By experiment, one obtains for PbTe (at 10600 nm, 298 K) a refractive index of 5.5.

Measurements on Fe2SiO4 (Pnma, at 589 nm, fayalite, natural crystal, about 98 mol% (Fe,Mn)2SiO4, middle principal value) yield a refractive index of 1.8642.

By experiment, one obtains for Pb4(SO4)(CO3)2(OH)2 (P21/c, at 589 nm, leadhillite, middle principal value) a refractive index of 2.

Measurements on NaClO4 (at 589 nm, orthorhombic, greatest principal value) yield a refractive index of 1.473.

Measurements on SiO2 (amorphous, at 750 nm) yield a refractive index of 1.454.

By experiment, one obtains for Na4Bi(SO4)3Cl (at 589 nm, in the basal plane) a refractive index of 1.59.

By experiment, one obtains for ZnS (polycrystal, infrared, near transmission peak) a refractive index of 2.2.

By experiment, one obtains for Nb (at 551 nm) a refractive index of 2.93.

By experiment, one obtains for PbCl2 (at 589 nm, greatest principal value) a refractive index of 2.26.

By experiment, one obtains for SrS2O6(H2O)4 (in the basal plane) a refractive index of 1.532.

By experiment, one obtains for LiNbO3 (at 454.5 nm, lithium-rich, in the basal plane, 293 K) a refractive index of 2.3751.

Measurements on VSi2 (P6222, at 399.9 nm, C40, along c) yield a refractive index of 3.609.